Experiment gives Ca5(PO4)3F a density of 3.201 g/cm³.